## CeIrSi3
Lab-measured results
Néel temperature: 5 K

## UPb3 (Pm-3m, AuCu3 type)
Lab-measured results
Néel temperature: 32 K

## K2FeCl5(H2O) (orthorhombic)
Lab-measured results
Néel temperature: 14.06 K

## FeF2
Lab-measured results
Néel temperature: 79 K